Values from experiment

formula	hole mobility (experimental) [cm²/(V s)]
GaN (film, 8e+18 carriers per cm³, p-type, Mg-doped, ECR plasma-assisted MBE, 298 K)	6
AlAs0.16Sb0.84 (film, 6.6e+16 carriers per cm³, p-type, Be-doped, MBE, Hall, 300 K)	227
Ga0.47In0.53As (film, Mn-doped p-type MBE layer, maximum reported, hole concentration below 1e17 cm-3)	170